formula & method & magnetic order \\
\hline
MnAu4 (ordered face-centred tetragonal) & experiment & ferromagnetic \\